Experimental results

| formula | refractive index, measured |
|---|---|
| SnO2 (at 589 nm, tetragonal, in the basal plane, 298 K) | 1.997 |
| Mg2Al4Si5O18 (at 589 nm, α-indialite (high-temperature hexagonal, beryl type), in the basal plane) | 1.528 |
| Gd3Sc2Ga3O12 (Ia-3d, at 750 nm, garnet, Cr,Nd-doped) | 1.955 |
| HKMg2B12O16(OH)10(H2O)4 (C2/c, at 589 nm, kaliborite, middle principal value) | 1.527 |
| ZnS (at 589 nm, sphalerite) | 2.35 |
| Si | 3.44 |
| Se (at 656 nm, isotropic form) | 2.73 |
| PbS (at 3000 nm, 298 K) | 4.3 |
| Ca4MgB12As2O28(H2O)18 (P21/c, at 589 nm, teruggite, middle principal value) | 1.528 |
| BeO (at 590 nm, in the basal plane, 295.55 K) | 1.7186 |
| LiNbO3 (at 325 nm, lithium-rich, in the basal plane, 293 K) | 2.636 |
| Al2O3 (at 500 nm, sapphire, wavelength approximate) | 1.77 |